Laboratory data

compound	standard entropy (experimental) [J/(mol K)]
Ag2CrO4 (298 K)	217.6
TaFe2 (298 K)	106.7
MnSO4 (298 K)	112.1
Mn2O3 (298 K)	110.15
Pb (298.15 K)	65.1
TiCl2 (298 K)	87.45
Ca2SiO4 (298 K)	127.7
Bi2O3 (298 K)	151
V2O4 (298 K)	101.7
V2O5 (298 K)	131
Sn (white, 298 K)	51.46
SrSO4 (298 K)	117
Mo (298.15 K)	28.605
ScCl3 (298.15 K)	127.1
BiNi (298 K)	88.3
Na (Im-3m, bcc, 298.15 K)	51.46
FeAl2O4 (hercynite, 298 K)	113.5
NiI2	139
Fe3W2	146
ICl (298 K)	97.93
HgS (cinnabar, 298.15 K)	82.51
BP (F-43m, zincblende, 298.15 K)	26.8
SiO2 (α-tridymite)	44
As2Se3 (298.15 K)	206
BeSO4(H2O)2 (298 K)	174.9
Sb2O4 (orthorhombic)	127
K2S2O8 (298 K)	279
BeO (P63mc, bromellite, 298.15 K)	13.77
FeCr2O4 (chromite, 298.15 K)	142
Fe(OH)2 (precipitate, 298 K)	88
SiO2 (crystalline, 298 K)	42
CoCO3 (298.15 K)	87.86